[measured] LiNbO3 (protonic, congruent, Fe-doped, for H): activation energy of ionic conduction = 1.13 eV
[measured] GdLaZr2O7 (Fd-3m, pyrochlore, for O): activation energy of ionic conduction = 0.81 eV
[measured] (La2O3)0.85(CaO)0.15 (for O): activation energy of ionic conduction = 0.88 eV
[measured] Y0.05Mo0.05Er0.05Bi0.85O1.575 (Fm-3m, ceramic, cubic fluorite, high-temperature range, for O, 873 to 1073 K): activation energy of ionic conduction = 0.3755 eV
[measured] TlCl (near melting point): activation energy of ionic conduction = 0.79 eV
[measured] Na3PS4 (for Na): activation energy of ionic conduction = 0.28 eV
[measured] PbSnF4 (α, for F): activation energy of ionic conduction = 0.41 eV
[measured] Ag2HgI4 (α, for Ag): activation energy of ionic conduction = 0.33 eV
[measured] Li5GaO4 (amorphous, glass, for Li, 298 to 533 K): activation energy of ionic conduction = 0.52 eV
[measured] Cu2Se (Fm-3m, β, antifluorite, ion migration activation energy, high-temperature superionic phase, for Cu): activation energy of ionic conduction = 0.14 eV
[measured] (ZrO2)0.92(Y2O3)0.08 (ceramic, total grain plus grain-boundary conductivity, from ln(sigma T), fast-fired at 1450 C, for O): activation energy of ionic conduction = 0.92 eV
[measured] Ag4I2WO4 (polycrystal, low-temperature phase, below about 432 K, pellet pressed at 4 ton/cm2, from sigma T, for Ag): activation energy of ionic conduction = 0.08 eV
[measured] Ag4I2WO4 (polycrystal, high-temperature phase, above about 432 K, pellet pressed at 4 ton/cm2, from sigma T, for Ag): activation energy of ionic conduction = 0.08 eV
[measured] KBr (extrinsic, low-temperature region, for K): activation energy of ionic conduction = 0.74 eV
[measured] AlCl3 (polycrystal, 423 to 462 K): activation energy of ionic conduction = 1.76 eV
[measured] AgI (β, along c, 288 to 358 K): activation energy of ionic conduction = 0.61 eV